In the laboratory, CsCl (adiabatic) shows a bulk modulus of 18.2 GPa.
According to lab measurements, Co2SiO4 has a bulk modulus of 148 GPa.
In the laboratory, MgSiO3 (polycrystal, bridgmanite, adiabatic, 298 K) shows a bulk modulus of 253 GPa.
According to lab measurements, BaTiO3 (polycrystal, tetragonal perovskite, adiabatic, 298 K) has a bulk modulus of 136 GPa.
According to lab measurements, SrF2 (Fm-3m, fluorite, adiabatic, 300 K) has a bulk modulus of 69.87 GPa.
According to lab measurements, MgO (adiabatic, 1800 K) has a bulk modulus of 132.7 GPa.
According to lab measurements, SiO2 (β, adiabatic, 873 K) has a bulk modulus of 56.4 GPa.
In the laboratory, Cu (Fm-3m, fcc, adiabatic, 293 K) shows a bulk modulus of 137 GPa.
According to lab measurements, Rh (298 K) has a bulk modulus of 282 GPa.
In the laboratory, AgCl (derived from single-crystal elastic constants, 80 K) shows a bulk modulus of 50.2 GPa.
According to lab measurements, SiC (ceramic, α, sintered, 1273 K) has a bulk modulus of 191 GPa.
In the laboratory, Ta (isothermal) shows a bulk modulus of 205.7 GPa.
According to lab measurements, Ga (isothermal) has a bulk modulus of 58 GPa.
In the laboratory, Ti2SnC (MAX 211) shows a bulk modulus of 152 GPa.
According to lab measurements, Li2SO4(H2O) (Reuss value from measured single-crystal elastic constants, 298 K) has a bulk modulus of 31.3 GPa.
In the laboratory, NH4ClO4 (solid, isothermal, Birch-Murnaghan fit with K' = 4, methanol-ethanol medium, 298 K) shows a bulk modulus of 20.3 GPa.